Values from experiment

When Ge (for Sb) is measured, the diffusion prefactor D0 is 4 cm²/s.
When InAs (for Sn) is measured, the diffusion prefactor D0 is 2e-06 cm²/s.
Researchers measured Pd (annealed, 30 mm sphere, for H) and found that its diffusion prefactor D0 is 0.00843 cm²/s.
Researchers measured CoO (Fm-3m, rock-salt, intrinsic, for O) and found that its diffusion prefactor D0 is 50 cm²/s.
When Pr (β, for La, 1073 to 1173 K) is measured, the diffusion prefactor D0 is 0.018 cm²/s.
Researchers measured SiO2 (amorphous, film, B2O3 vapor source, Ar ambient, for B) and found that its diffusion prefactor D0 is 0.000123 cm²/s.
When Mg (polycrystal, for Ni, 673 to 873 K) is measured, the diffusion prefactor D0 is 1.2e-05 cm²/s.
When Pt (for Au, 850 to 1265 K) is measured, the diffusion prefactor D0 is 0.13 cm²/s.
Researchers measured Sm2O3 (self-diffusion, 99.998% pure, for O) and found that its diffusion prefactor D0 is 6e-06 cm²/s.
Researchers measured W0.75Mo0.25 (for W, 2373 to 2873 K) and found that its diffusion prefactor D0 is 26 cm²/s.
When Pu (ε (bcc), for Pu) is measured, the diffusion prefactor D0 is 0.003 cm²/s.
When Zn0.998Cu0.002 (for Zn, along c) is measured, the diffusion prefactor D0 is 0.021 cm²/s.